Reported measurements

formula, source, elastic constant C33 [GPa]
"In (I4/mmm, tetragonal, In type)", experimental, 44.6
"Mg2SiO4 (forsterite, 1200 K)", experimental, 206.1
Al2SiO5 (sillimanite), experimental, 388.4
"SiO2 (α-quartz, approximately constant field)", experimental, 106.4
"SiO2 (P42/mnm, stishovite (rutile structure), 298 K)", experimental, 776
"Al2SiO5 (sillimanite, rounded value)", experimental, 390
Li2SO4(H2O) (293 K), experimental, 54
"PbMoO4 (tetragonal, 298 K)", experimental, 92
"Cr2O3 (R-3c, 298 K)", experimental, 362
"Zn (P63/mmc, hcp, adiabatic, 295 K)", experimental, 63.47
"CdS (hexagonal, 298 K)", experimental, 94.1
"ZnO (film, along c)", experimental, 208
"SrSO4 (celestite, 298 K)", experimental, 128.6
In (293 K), experimental, 44.4
"NaAlSi2O6 (jadeite, 298 K)", experimental, 282
"BaTiO3 (ceramic, poled ceramic, 3 along poling axis)", experimental, 146
MgSiO3 (perovskite), experimental, 485
"Zn (P63/mmc, hcp (Mg type))", experimental, 61.8
NbSe2, experimental, 54
In, experimental, 45.1
"SiO2 (β-quartz, high-temperature phase)", experimental, 110
PbTiO3, experimental, 105
Mg2SiO4 (wadsleyite (β)), experimental, 272.43
"SmAlO3 (orthorhombic perovskite, orthorhombic axes, Pbnm setting)", experimental, 334
Al71Ni16Co13 (decagonal quasicrystal (S1-type superstructure)), experimental, 232.21
Ba(NO2)2(H2O) (constant electric field), experimental, 29.9
"Ba2NaNb5O15 (orthorhombic mm2, constant electric field)", experimental, 135
"Sc (P63/mmc, α, hcp, 300 K)", experimental, 106.9
"NH4H2PO4 (tetragonal, 293 K)", experimental, 33.5
Ti44Al56, experimental, 176
"Sn (I41/amd, β (bct))", experimental, 87
"MgSiO3 (perovskite (orthorhombic), 298 K)", experimental, 435